{"formula": "LiBr (Fm-3m, B1, 298.15 K)", "source": "measured", "formation enthalpy [kJ/mol]": -351}
{"formula": "NaAlSiO4 (nepheline, 298.15 K)", "source": "measured", "formation enthalpy [kJ/mol]": -2090}
{"formula": "Be2C (cubic, 298 K)", "source": "measured", "formation enthalpy [kJ/mol]": -117}
{"formula": "SbCl3 (298 K)", "source": "measured", "formation enthalpy [kJ/mol]": -382}
{"formula": "CuCl2 (crII, 298.15 K)", "source": "measured", "formation enthalpy [kJ/mol]": -218}
{"formula": "Tl2O (hexagonal, 298 K)", "source": "measured", "formation enthalpy [kJ/mol]": -178}
{"formula": "FeSO4 (Cmcm, 298 K)", "source": "measured", "formation enthalpy [kJ/mol]": -929}
{"formula": "ZrO2", "source": "measured", "formation enthalpy [kJ/mol]": -1090}
{"formula": "Al2O3 (α)", "source": "measured", "formation enthalpy [kJ/mol]": -1680}
{"formula": "FeSiO3 (orthorhombic)", "source": "measured", "formation enthalpy [kJ/mol]": -1200}
{"formula": "Cr3Si (298 K)", "source": "measured", "formation enthalpy [kJ/mol]": -113}
{"formula": "NiWO4 (298 K)", "source": "measured", "formation enthalpy [kJ/mol]": -1130}
{"formula": "NaNbO3 (Pbcm, orthorhombic, 298 K)", "source": "measured", "formation enthalpy [kJ/mol]": -1290}
{"formula": "NaAlSi3O8 (albite, 298 K)", "source": "measured", "formation enthalpy [kJ/mol]": -3940}
{"formula": "MnTiO3 (trigonal, 298 K)", "source": "measured", "formation enthalpy [kJ/mol]": -1360}
{"formula": "InSb (ZnS type, 298 K)", "source": "measured", "formation enthalpy [kJ/mol]": -31}
{"formula": "CrF4", "source": "measured", "formation enthalpy [kJ/mol]": -1250}
{"formula": "UO3 (298 K)", "source": "measured", "formation enthalpy [kJ/mol]": -1230}
{"formula": "U2O2Cl5 (298 K)", "source": "measured", "formation enthalpy [kJ/mol]": -2200}
{"formula": "LuF3 (298 K)", "source": "measured", "formation enthalpy [kJ/mol]": -1700}
{"formula": "PbO (298 K)", "source": "measured", "formation enthalpy [kJ/mol]": -215}
{"formula": "H3PO4 (monoclinic, 298 K)", "source": "measured", "formation enthalpy [kJ/mol]": -1270}
{"formula": "WOCl4 (I4, 298.15 K)", "source": "measured", "formation enthalpy [kJ/mol]": -671}
{"formula": "Ca2Mg5Si8O22(OH)2 (tremolite, assessed database value, 298 K)", "source": "measured", "formation enthalpy [kJ/mol]": -12300}